- S (at 100 Hz to 1 kHz, along [010], 298 K): static permittivity (experimental) 4
- Bi2Zn0.6667Ta1.3333O7 (ceramic, approximate, microwave frequency): static permittivity (experimental) 60
- K0.5Na0.5NbO3 (monoclinic, at 100 kHz, along [-3-2-3], 298 K): static permittivity (experimental) 650
- NH4H2AsO4 (along c, 220 K): static permittivity (experimental) 12